Laboratory data

By experiment, one obtains for CaLa2S4 (293 to 673 K) a linear thermal expansion coefficient of 14.7 10⁻⁶/K. By experiment, one obtains for Pb5(VO4)3Cl (β, monoclinic apatite, along c, 1073 to 1173 K) a linear thermal expansion coefficient of 201 10⁻⁶/K.